compound & method & Knoop hardness [GPa] \\
\hline
SiC (abrasive) & experiment & 27 \\
C (Fd-3m, diamond, type I diamond) & experiment & 68.6 \\